Laboratory data

compound & method & resistivity [μΩ cm] \\
\hline
Ag (conductivity, electrolytic, 273 K) & experiment & 1.468 \\
Au (cubic, 293 K) & experiment & 2.21 \\
Cu0.706Zn0.294 (273 K) & experiment & 6.65 \\
K (293 K) & experiment & 6.86 \\
NbSi2 (film, typical value for thermally formed silicide) & experiment & 50 \\
W (1473 K) & experiment & 40 \\
Ag0.297Pd0.703 (30 wt% Ag, 350 K) & experiment & 41.3 \\
Zn (293 K) & experiment & 5.97 \\
TaN (hexagonal) & experiment & 198 \\
Na (Im-3m, bcc, 273 K) & experiment & 4.33 \\
W (bulk) & experiment & 5.7 \\
U (orthorhombic, along b, 298 K) & experiment & 25.5 \\
Nb (bcc) & experiment & 14.6 \\
Mn (printed as conductivity, 298 K) & experiment & 147 \\
Dy (at normal temperature, along c) & experiment & 77.4 \\
U (γ, 1073 K) & experiment & 54 \\